ZnAs₂ is a semiconductor. Its band gap is 0.92 eV.

Ar is characterized by a band gap of around 14.2 eV.

Am has no band gap: it is a metal.

How wide is the band gap in LiSrAlF₆? It's around 10.4 eV.